- Nd6CdGe2S14 (rhombohedral): unit cell (measured) a = 10.058 Å
- CaHPO4(H2O)2 (brushite): unit cell (measured) a = 5.812 Å, b = 15.18 Å, c = 6.239 Å
- CoSO4(H2O)7 (bieberite, F-centred monoclinic cell): unit cell (measured) a = 15.48 Å, b = 13.11 Å, c = 20.08 Å
- N2H6F2 (R-3m, rhombohedral, hexagonal axes): unit cell (measured) a = 4.43 Å, c = 14.37 Å
- Ca(Gd0.5Nb0.5)O3 (monoclinic perovskite): unit cell (measured) a = 4.03 Å, b = 4.04 Å, c = 4.03 Å
- Mg3Nb6O11 (P-3m1): unit cell (measured) a = 6.042 Å, c = 7.466 Å
- K1.7Na0.3ZrSi6O15 (dalyite, triclinic cell): unit cell (measured) b = 7.73 Å, c = 6.912 Å
- TlCl (Pm-3m, CsCl type, 298 K): unit cell (measured) a = 3.84 Å
- KCa4FSi8O20(H2O)8 (apophyllite): unit cell (measured) a = 9 Å, c = 15.8 Å
- Cu2Se (cubic, 443 K): unit cell (measured) a = 5.85 Å
- Rb (Im-3m, bcc, 78 K): unit cell (measured) a = 5.605 Å
- ZnCaOS (hexagonal): unit cell (measured) c = 11.401 Å
- Pb4Zn(OH)6(SO4)2 (zincochenite, triclinic): unit cell (measured) a = 5.883 Å, b = 7.938 Å, c = 7.948 Å
- ZnAl2Se4 (I-4, defect chalcopyrite, 298 K): unit cell (measured) a = 5.503 Å, c = 10.9 Å
- Na4K4(Al8Si8O32)(H2O)10 (amicite): unit cell (measured) a = 10.23 Å, b = 10.42 Å, c = 9.88 Å
- YSF (P63/mmc, powder, hexagonal β): unit cell (measured) a = 4.05 Å, c = 16.51 Å
- Ho2WO6: unit cell (measured) a = 11.35 Å, b = 5.33 Å, c = 7.568 Å
- Na2.72K0.25LaSi6O15(H2O)2.25: unit cell (measured) a = 7.422 Å, b = 31.039 Å, c = 7.196 Å
- Pr0.9Ca0.1MnO3 (298 K): unit cell (measured) a = 5.442 Å, b = 5.617 Å, c = 7.635 Å
- Li2FeSiO4 (orthorhombic Pmnb, Li2CdSiO4 type, prepared at 900 C): unit cell (measured) a = 6.285 Å, b = 10.659 Å, c = 5.037 Å
- Cu2CdSiS4 (low-temperature, orthorhombic): unit cell (measured) a = 7.613 Å
- Zn(OH)2 (P-3m1, trigonal C6 type, high-pressure form): unit cell (measured) a = 3.19 Å, c = 4.65 Å
- Fe (Im-3m, α (bcc), purified iron): unit cell (measured) a = 2.858 Å
- Bi2CuO4 (P4/ncc, kusachiite): unit cell (measured) a = 8.56 Å, c = 5.79 Å
- Pd74Ga13Sb13 (polycrystal, hexagonal): unit cell (measured) a = 7.5 Å, c = 10.732 Å
- Fe2.49Mg0.27O4 (powder, maghemite): unit cell (measured) a = 8.343 Å, c = 25.01 Å
- NiBr2 (R-3m, CdCl2 type): unit cell (measured) a = 3.715 Å
- In2.24(NCN)3 (rhombohedral): unit cell (measured) a = 6.061 Å, c = 28.84 Å
- La1.92Sr0.08CuO4 (powder): unit cell (measured) a = 3.773 Å, c = 13.163 Å
- Co2TiAl (Fm-3m, L2_1): unit cell (measured) a = 5.85 Å
- Ti0.54O0.46 (Fm-3m, rock-salt, approximate value, 46 atom % oxygen): unit cell (measured) a = 4.18 Å
- Sr3NiIrO6 (R-3c, K4CdCl6 type): unit cell (measured) a = 9.578 Å, c = 11.132 Å